Measured properties

Ca (298.15 K) | lab-measured | heat capacity 25.31 J/(mol K)